Values from experiment

Measurements on Ta2C (298.15 K) yield a formation enthalpy of -210 kJ/mol.
By experiment, one obtains for Cs2SO4 (Pnma, orthorhombic H1_6, 298 K) a formation enthalpy of -1419 kJ/mol.
Measurements on MnI2 (298 K) yield a formation enthalpy of -238.9 kJ/mol.
Measurements on KHgCl3 yield a formation enthalpy of -671.1 kJ/mol.